As measured, Fe (γ, dilute solid solution, for Mn, 1373 K) is found to have a diffusion coefficient of 2e-11 cm²/s. As measured, SiC (for B, 1973 K) is found to have a diffusion coefficient of 1.5e-12 cm²/s. As measured, Al2O3 (polycrystal, 2.0 cation% Fe, oxygen fugacity about 1e5 Pa, for Al, 1623 K) is found to have a diffusion coefficient of 3.8e-13 cm²/s. Ni (for H, 438 K) was studied experimentally, and its diffusion coefficient equals 1e-07 cm²/s. As measured, Cr2O3 (for O, 1773 K) is found to have a diffusion coefficient of 5e-12 cm²/s. U (anisotropic, for U, 913 K) was studied experimentally, and its diffusion coefficient equals 1.8e-14 cm²/s. As measured, Fe (Im-3m, α, for N, 573 K) is found to have a diffusion coefficient of 5.3e-10 cm²/s. As measured, Cu0.7Zn0.3 (for Zn, 1098 K) is found to have a diffusion coefficient of 4.83e-09 cm²/s. As measured, GaAs (Ga + 0.1% Zn source, surface concentration 3e18 cm-3, for Zn, 1273 K) is found to have a diffusion coefficient of 3e-12 cm²/s. As measured, PbO (tracer, pO2 = 10 torr, for O, 787 K) is found to have a diffusion coefficient of 4e-11 cm²/s. La2NiO4 (Ruddlesden-Popper, tracer diffusion coefficient D*, for O, 1073 K) was studied experimentally, and its diffusion coefficient equals 1.2e-07 cm²/s. As measured, La0.8Sr0.2MnO3 (ceramic, tracer, bulk lattice component, for O, 1173 K) is found to have a diffusion coefficient of 1.6e-13 cm²/s.